[experimental] K0.5Na0.5NbO3 (orthorhombic perovskite, 295 K): unit cell = a = 5.657 Å, b = 3.955 Å, c = 5.672 Å
[experimental] Ca4(Si6O15)(OH)2(H2O)5 (tobermorite 11A, monoclinic, unique axis c, gamma 123.25 deg): unit cell = a = 6.735 Å, b = 7.385 Å, c = 22.487 Å
[experimental] MgAlSiN3 (orthorhombic): unit cell = a = 9.407 Å, b = 5.426 Å, c = 4.89 Å
[experimental] Ni0.5Zn0.5Al2O4 (Fd-3m, spinel): unit cell = a = 8.073 Å
[experimental] La0.8Ce0.2Ni3.55Co0.75Mn0.4Al0.3: unit cell = a = 5.038 Å, c = 4.042 Å
[experimental] SrPd2P2 (I4/mmm, powder, ThCr2Si2 type): unit cell = c = 9.719 Å
[experimental] (Gd0.6667Ce0.3333)4(La0.6667Ba0.3333)4Cu6O18.2 (tetragonal): unit cell = c = 28.34 Å
[experimental] TiSe2 (hexagonal): unit cell = a = 3.54 Å, c = 6.007 Å
[experimental] C (graphite, pyrolytic graphite, twice the layer spacing): unit cell = c = 6.72 Å
[experimental] Na6Pd(SO3)4(H2O)2 (I41/a, tetragonal): unit cell = a = 16.488 Å, c = 10.663 Å
[experimental] GdFe10.5W0.5Mo (I4/mmm, ThMn12 type): unit cell = a = 8.569 Å, c = 4.786 Å
[experimental] CsNO3 (P31m, trigonal): unit cell = a = 10.95 Å, c = 7.716 Å